Values from experiment

Task: give the experimental result for CeN (298 K).
Answer: standard entropy 44.4 J/(mol K)

Q: What standard entropy has been measured for ThOS (P4/nmm, PbFCl type, 298.15 K)?
A: 76.34 J/(mol K).